Experiment gives PuGe2 (I41/amd, ThSi2 type, Ge-rich) a density of 10.98 g/cm³.

Experiment gives Np (γ, bcc, 873 K) a density of 18.12 g/cm³.

Experiment gives CuPb5(SeO3)4Cl4 (sarrabusite, monoclinic, calculated from X-ray cell) a density of 6.011 g/cm³.

Experiment gives CsI (Pm-3m, powder, CsCl type, 300 K) a density of 4.528 g/cm³.

Experiments find that NO2HS2O7 has a density of 2.1788 g/cm³.

Experiment gives MgSO4(H2O)7 (epsomite, observed density) a density of 1.677 g/cm³.

Experiment gives Bi0.95Tm0.05FeO3 (ceramic, rhombohedral perovskite, X-ray density, nominal composition) a density of 8.35 g/cm³.

Experiment gives CsI (cubic, 298 K) a density of 4.525 g/cm³.

Experiment gives Si3N4 (whiskers) a density of 3.18 g/cm³.

Experiment gives Cr2O3 a density of 5.225 g/cm³.

Experiments find that Li0.5Pb1.75GeS4 (cubic, calculated from X-ray cell, 173 K) has a density of 5.47 g/cm³.

Experiment gives Li2SiO3 (Cmc21) a density of 2.54 g/cm³.